Experimental results

## Fe (α)
Measured results
saturation magnetisation: 2.1 T